Experimental results

composition, source, unit cell
Y1.5La1.5Si1.75Se7 (hexagonal), experimental, "a = 10.597 Å, c = 6 Å"
K5Pt4(NO2)9O3(H2O)3, experimental, "a = 9.94 Å, b = 10.069 Å, c = 15.206 Å"